- MgV2O4 (Fd-3m, spinel): unit cell (lab-measured) a = 8.423 Å
- ZnTm2S4 (olivine type, along c): unit cell (lab-measured) c = 6.285 Å
- Ni2Si (Θ (hexagonal)): unit cell (lab-measured) a = 3.805 Å
- Se (trigonal, A8, 291 K): unit cell (lab-measured) a = 4.363 Å, c = 4.96 Å
- Al15Fe6Si5 (τ5, cubic): unit cell (lab-measured) a = 12.548 Å
- CeIr2 (Fd-3m, C15 Cu2Mg type): unit cell (lab-measured) a = 7.571 Å
- FeOOH (γ, lepidocrocite): unit cell (lab-measured) a = 12.4 Å, b = 3.87 Å, c = 3.08 Å
- Zn (hex): unit cell (lab-measured) a = 2.66 Å
- Lu2O3: unit cell (lab-measured) a = 10.391 Å
- K2Na(AlSiO4)3 (P63, trikalsilite): unit cell (lab-measured) a = 15.339 Å, c = 8.501 Å
- Mg2SiO4 (olivine, Pbnm setting, 298 K): unit cell (lab-measured) a = 4.758 Å, b = 10.214 Å, c = 5.984 Å
- ThReB4 (ThMoB4 type): unit cell (lab-measured) a = 7.436 Å, b = 9.606 Å, c = 3.715 Å
- U5Ni4Pt (Fd-3m, NaTl type): unit cell (lab-measured) a = 6.361 Å
- Pb3Mn2WO9 (perovskite, monoclinic perovskite subcell, 298 K): unit cell (lab-measured) a = 4.098 Å, b = 4.014 Å, c = 4.098 Å
- Yb2Fe3O7 (P63/mmc, (2,1)-type): unit cell (lab-measured) a = 3.472 Å
- CaEr2S4 (MnY2S4 type): unit cell (lab-measured) a = 12.77 Å, b = 13.09 Å, c = 3.84 Å
- IBr (293 K): unit cell (lab-measured) a = 4.903 Å, b = 6.993 Å, c = 8.931 Å
- Mg1.11Si1.6O6H3.2 (P-31m, phase D): unit cell (lab-measured) a = 4.775 Å, c = 4.339 Å
- AgBr (Fm-3m, sodium chloride structure): unit cell (lab-measured) a = 5.775 Å
- Mg2SiO4 (forsterite (α)): unit cell (lab-measured) a = 4.755 Å, b = 10.198 Å, c = 5.982 Å
- MgPr (Pm-3m, CsCl type): unit cell (lab-measured) a = 3.898 Å
- Mg1.55Al0.45Si (TiNiSi type (anticotunnite)): unit cell (lab-measured) a = 6.924 Å, b = 4.138 Å, c = 7.962 Å
- LaB6 (polycrystal): unit cell (lab-measured) a = 4.156 Å
- PrCoGa (TiNiSi type): unit cell (lab-measured) a = 7.405 Å, c = 6.757 Å